Laboratory data

Task: give the experimental result for Zr(MoO4)2 (P-31c, high-temperature, shortest Mo-O, terminal oxygen O(4), for Mo-O).
Answer: bond length 1.69 Å

Task: give the experimental result for NaBr (for Na-Br).
Answer: bond length 2.98 Å

Task: give the experimental result for (NH4)3Cr3(NCS)12(NH3)6(H2O)2 (Im-3m, N of ammonia ligand, for Cr-N).
Answer: bond length 2.15 Å

Q: What bond length has been measured for TlMnF4 (medium equatorial bond, for Mn-F)?
A: 1.86 Å.

Task: give the experimental result for CaMnSi2O6 (mean metal-anion distance, for Mn-O).
Answer: bond length 2.22 Å

Q: What bond length has been measured for Ca2MgSi2O7 (P-421m, akermanite, mean, tetrahedron, for Si-O)?
A: 1.619 Å.

Task: give the experimental result for Pu (Fm-3m, fcc, for Pu-Pu).
Answer: bond length 3.285 Å

Q: What bond length has been measured for CrF2 (four short bonds of Jahn-Teller elongated octahedron, for Cr-F)?
A: 1.99 Å.

Task: give the experimental result for (NH4)4P4O12 (Cmce, P(1)-O(2), terminal oxygen, for P-O).
Answer: bond length 1.481 Å

Task: give the experimental result for SnO2 (P42/mnm, rutile structure, the other two bonds of the octahedron, for Sn-O).
Answer: bond length 2.056 Å

Task: give the experimental result for PrBa2Cu3O7 (orthorhombic, Cu(2)-O(2) bond, for Cu-O).
Answer: bond length 1.9663 Å

Q: What bond length has been measured for Ce(CrO4)2(H2O)2 (O bound to Ce, one of three distances, for Cr-O)?
A: 1.685 Å.